Values from experiment

| formula | Vickers hardness [kgf/mm²], measured |
|---|---|
| WC (hexagonal WC type, 1073 K) | 1400 |
| FeAl (microhardness) | 640 |
| ZrC (film, fcc) | 2600 |
| VC (microhardness, load-dependent, approximate guide value) | 2800 |